## LaVO3 (perovskite, C-type order)
Experimental results
Néel temperature: 143 K

## KFeS2 (C2/c)
Experimental results
Néel temperature: 250 K